Pb2Ru2O6.5
Energy gap: 0 eV

ZrRuSi
Energy gap: 0 eV

BiRu
Energy gap: 0 eV

Ru2Si3 (orthorhombic)
Energy gap: 1.08 eV